CdTe (with Si) by measurement -> size of the valence band offset 0.75 eV
ZnO (film, with Cu2O) by measurement -> size of the valence band offset 2.2 eV